- RbUF6 (orthorhombic): unit cell (experimental) a = 5.82 Å, b = 11.89 Å, c = 8.03 Å
- Ca(H2PO4)2(H2O) (triclinic): unit cell (experimental) c = 6.51 Å
- Ca6Al2(SO4)3(OH)12(H2O)26 (P31c, ettringite): unit cell (experimental) c = 21.58 Å
- Cu36.7Zn63.3 (γ, 293 K): unit cell (experimental) a = 8.87 Å
- NaAlSi2O6(H2O) (Ia-3d, analcime): unit cell (experimental) a = 13.72 Å
- Cr0.65Mn0.35Te (P63/mmc, NiAs type, quenched from 1000 C, single-phase by X-rays): unit cell (experimental) a = 4.08 Å, c = 6.39 Å
- Ca2(BN2)Cl (orthorhombic): unit cell (experimental) a = 11.667 Å
- MoTe2 (2H): unit cell (experimental) a = 3.517 Å